Reported measurements

Task: give the experimental result for Tb (polycrystal, α, 298 K).
Answer: linear thermal expansion coefficient 10.3 10⁻⁶/K

Task: give the experimental result for YBa2Cu3O7 (ceramic, sintered, oxygen content 7-δ, 323 to 723 K).
Answer: linear thermal expansion coefficient 11.5 10⁻⁶/K

Q: What linear thermal expansion coefficient has been measured for BN (ceramic, hot-pressed, perpendicular to pressing direction, 573 K)?
A: 0.59 10⁻⁶/K.

Q: What linear thermal expansion coefficient has been measured for Y2W3O12 (orthorhombic, along a, 473 to 1073 K)?
A: -9.78 10⁻⁶/K.

Task: give the experimental result for KCl.
Answer: linear thermal expansion coefficient 37.1 10⁻⁶/K

Task: give the experimental result for Al (commercial purity, 273 to 373 K).
Answer: linear thermal expansion coefficient 22.2 10⁻⁶/K

Q: What linear thermal expansion coefficient has been measured for CsI (Pm-3m, CsCl structure, 300 K)?
A: 46.2 10⁻⁶/K.

Q: What linear thermal expansion coefficient has been measured for MgO (756 K)?
A: 14.3 10⁻⁶/K.

Q: What linear thermal expansion coefficient has been measured for ScSi (853 to 1173 K)?
A: 9.5 10⁻⁶/K.

Task: give the experimental result for Mg2SiO4 (forsterite, average over axes, approximate, 298 K).
Answer: linear thermal expansion coefficient 9 10⁻⁶/K

Q: What linear thermal expansion coefficient has been measured for LuPO4 (I41/amd, zircon, 293 to 1273 K)?
A: 6.2 10⁻⁶/K.

Q: What linear thermal expansion coefficient has been measured for W (bcc, 273 to 373 K)?
A: 4.3 10⁻⁶/K.